Ag3SbS3
Band-gap energy: 1.8 eV

Pb5Sb8S17
Band-gap energy: 1.5 eV